Values from experiment

Researchers measured Cu2Er0.67S2 (P-3m1, anti-La2O3 type) and found that its unit cell is a = 3.879 Å, c = 6.303 Å.

When BaAl2Si3O10(H2O)3.7 (edingtonite, orthorhombic, 100 K) is measured, the unit cell is a = 9.536 Å, b = 9.649 Å, c = 6.496 Å.

When ZrC (before irradiation) is measured, the unit cell is a = 4.692 Å.

When La1.85Sr0.15Cu0.925Zn0.075O4 (powder, tetragonal) is measured, the unit cell is a = 3.783 Å, c = 13.201 Å.

Researchers measured CuTbS2 (monoclinic, unique axis c) and found that its unit cell is a = 6.34 Å, b = 6.72 Å, c = 7.02 Å.

When PtSb (P63/mmc, NiAs type) is measured, the unit cell is a = 4.14 Å.

When NiFe2O4 (Fd-3m, H1_1 (spinel type)) is measured, the unit cell is a = 8.37 Å.

When (NH4)2SiF6 (bararite) is measured, the unit cell is a = 5.77 Å, c = 4.78 Å.

Researchers measured K7.2Nd3.6(SO4)9 (powder, monoclinic, unique axis c) and found that its unit cell is a = 13.514 Å, b = 18.358 Å, c = 13.47 Å.

Researchers measured (Y0.96Eu0.04)2O3 (film, cubic, approximate, [111]-oriented film on quartz) and found that its unit cell is a = 10.664 Å.

When Na2ZrSi6O15(H2O)3 (elpidite) is measured, the unit cell is a = 7.14 Å, b = 14.68 Å, c = 14.65 Å.

Researchers measured Al4CoNi2 (Ia-3d, Ga4Ni3 type) and found that its unit cell is a = 11.396 Å.

When Ce0.8Th0.2 (Fm-3m, polycrystal, γ (fcc), just above first-order γ-α transition, 140 K) is measured, the unit cell is a = 5.13 Å.

Researchers measured Al2O3 (χ, hexagonal) and found that its unit cell is a = 5.57 Å.

Researchers measured MgCuSb (C1 type (fluorite-like)) and found that its unit cell is a = 6.15 Å.

Researchers measured Ga9Ni13 (Ga9Ni13 type) and found that its unit cell is b = 7.894 Å, c = 8.478 Å.

Researchers measured PbYb2Se4 (CaFe2O4 type) and found that its unit cell is b = 14.64 Å, c = 4.08 Å.

Researchers measured CsNb3P3O15 and found that its unit cell is a = 13.445 Å, b = 14.811 Å, c = 6.442 Å.

Researchers measured Co2C (orthorhombic) and found that its unit cell is a = 2.897 Å, b = 4.447 Å, c = 4.371 Å.

Researchers measured AlPO4(H2O)2 (metavariscite, monoclinic, axis setting with a shortest) and found that its unit cell is a = 5.15 Å.

When RuP (MnP type) is measured, the unit cell is a = 6.12 Å, b = 5.52 Å, c = 3.168 Å.

Researchers measured YBa2Cu3O6.72 (orthorhombic, as prepared under 1 atm O2) and found that its unit cell is a = 3.824 Å, b = 3.887 Å, c = 11.657 Å.

When GdB4 (tetragonal) is measured, the unit cell is a = 7.133 Å, c = 4.047 Å.

When YBa2Cu3O7 (orthorhombic, oxygen content 7-delta) is measured, the unit cell is a = 3.82 Å, b = 3.89 Å, c = 11.68 Å.